[measured] SiO2 (amorphous, glass, 293 K): shear modulus = 31.38 GPa
[measured] Si3N4 (ceramic): shear modulus = 115 GPa